Task: give the experimental result for Ti3SiC2 (approximate).
Answer: Young's modulus 330 GPa

Task: give the experimental result for Si (derived from single-crystal elastic constants, along [011]).
Answer: Young's modulus 168.9 GPa